Reported measurements

- TlFe2S3 (at 700 nm, picotpaulite, R1, lower reflectance of polished section): reflectance (measured) 29.2 %
- UO2 (at 370 nm, uraninite, natural mineral, mean value, in air): reflectance (measured) 16.4 %
- PbCuAsS3 (Pmn21, at 640 nm, seligmannite, R2 polarisation): reflectance (measured) 31.5 %
- Cu3Se2 (P-421m, at 580 nm, umangite, R2 of bireflectance pair): reflectance (measured) 16 %
- UO2 (at 647 nm, 2000 K): reflectance (measured) 16.3 %
- Pt (at 589 nm): reflectance (measured) 70 %
- Fe3O4 (Fd-3m, at 546 nm, magnetite): reflectance (measured) 19.9 %
- Mo (at 1060 nm, listed for 0.9-1.1 um band): reflectance (measured) 58.2 %
- Au0.831Ag0.169 (at 541 nm, 900 fine): reflectance (measured) 77.9 %
- Al (film, at 700 nm, fresh evaporated opaque film): reflectance (measured) 89 %
- ZnS (at 1000 nm, wavelength approximate): reflectance (measured) 15.4 %
- RhNiAs (P4/nmm, at 589 nm, zaccariniite, Cu2Sb type, R2, synthetic): reflectance (measured) 53.9 %
- Cu2O (cuprite, ore microscopy, visible light): reflectance (measured) 27.1 %
- Si (at 2250 nm): reflectance (measured) 31 %
- Fe3O4 (Fd-3m, magnetite, visible light): reflectance (measured) 21 %
- Pd (polycrystal, at 1000 nm, fcc, polished, approximate, read from a curve): reflectance (measured) 78 %
- Si (at 1532 nm): reflectance (measured) 30.6 %
- Co9S8 (cobaltpentlandite, polished ore mineral, visible light, rounded): reflectance (measured) 54 %
- Cr (at 750 nm, commercial crystalline Cr or Cr layers on polished steel, approximate): reflectance (measured) 63 %
- Cs (at 413 nm): reflectance (measured) 25 %
- Ta (at 600 nm, polished surface, 293 K): reflectance (measured) 45 %
- CuTe (Pmmn, at 640 nm, vulcanite, R1, lower-reflectance polarisation): reflectance (measured) 11.2 %
- Cu2Sn3FeS8 (rhodostannite, natural mineral, in air): reflectance (measured) 27.8 %
- Cu (film, at 8000 nm, evaporated film): reflectance (measured) 98.7 %